Experimental results

| compound | Vickers hardness [kgf/mm²], lab-measured |
|---|---|
| Cu (soft copper, 298 K) | 50 |
| Cu3HgPbBiSe5 (Pnma, petrovicite, 25 g load) | 102 |
| RbCl (load-corrected true hardness) | 9.3 |
| SiO2 (quartz) | 1300 |
| MnO2 (pyrolusite, natural mineral, 100 g load, isotropic sections) | 279 |
| Pt0.9232Ti0.0768 (polycrystal, solution treated and water quenched) | 180 |
| Ag (native metal, 100 g load) | 53 |
| FeB | 1600 |
| FeO (1073 K) | 50 |
| TiB2 | 3500 |
| Be2C | 2690 |
| Al2O3 (R-3c, α) | 3000 |
| Fe2Al7 (microhardness) | 1080 |
| Pd77.5Cu6Si16.5 (amorphous) | 498 |
| Ag (powder, microhardness of powder particles, 10 um indent diagonal, load-dependent) | 58 |
| FeAsS (arsenopyrite, natural mineral, mean of reported values) | 1010 |
| Mo0.924Pt0.076 (300 K) | 855 |
| Al2O3 (film) | 1080 |
| Al2O3 | 2058 |
| SiO2 (amorphous) | 760 |
| Os (hcp, as-cast) | 800 |
| VC (microhardness) | 2600 |
| Nb0.98Rh0.02 (300 K) | 143 |
| Ni51W31.6B17.4 (amorphous, metallic glass, 100 um thick as-cast) | 1265 |